Measured properties

[experimental] TeO2 (paratellurite, 293 K): density = 6 g/cm³
[experimental] Mg (hcp, 99.9% purity): density = 1.739 g/cm³